Measured properties

composition & method & saturation moment per atom [μB] \\
\hline
Rh0.6Ni1.4MnSn (Fm-3m, L2_1 Heusler) & experiment & 1 \\